Zirconium dodecaboride (ZrB12) is metallic, so its band gap is 0 eV. For yttrium platinum borocarbide (YPt2B2C), the band gap is zero.